Reported measurements

Experiments find that Tb5Si3Ge (Pnma, polycrystal, Gd5Si4 type, for Tb) has an effective paramagnetic moment of 10.23 μB.
Experiment gives UCd11 (Curie-Weiss fit 5-300 K, only 5 data points, for U, 5 to 300 K) an effective paramagnetic moment of 3.79 μB.
Experiment gives MgCr2O4 (Fd-3m, for Cr) an effective paramagnetic moment of 3.84 μB.
Experiments find that Mn5Ge3 (for Mn) has an effective paramagnetic moment of 3.42 μB.
Experiment gives TbCo1.92B2 (for Tb) an effective paramagnetic moment of 9.76 μB.
Experiment gives Co0.5Mg0.5Al2O4 (Fd-3m, spinel, quenched from 1073 K, for Co) an effective paramagnetic moment of 4.71 μB.
Experiment gives SrFeO2.79 (average over Fe3+ and Fe4+, 58% Fe4+, for Fe) an effective paramagnetic moment of 4.38 μB.
Experiment gives CuBr2 (for Cu, 300 K) an effective paramagnetic moment of 1.31 μB.
Experiment gives MnSi (for Mn) an effective paramagnetic moment of 2.12 μB.
Experiments find that MoCl3 (monoclinic AlCl3-type, for Mo, 90 K) has an effective paramagnetic moment of 0.25 μB.
Experiment gives TiBr2 (for Ti, 288 K) an effective paramagnetic moment of 1.29 μB.
Experiment gives Lu1.65Ni21B6 (from Curie constant, with temperature-independent term subtracted, for Ni) an effective paramagnetic moment of 0.33 μB.
Experiment gives PrOs4Sb12 (filled skutterudite, for Pr) an effective paramagnetic moment of 2.97 μB.
Experiment gives Cs2CuCl4 (for Cu, 298 K) an effective paramagnetic moment of 1.92 μB.
Experiment gives TbAl2 (Fd-3m, C15, for Tb) an effective paramagnetic moment of 9.82 μB.
Experiments find that LiUO3 (for U, 100 to 300 K) has an effective paramagnetic moment of 0.57 μB.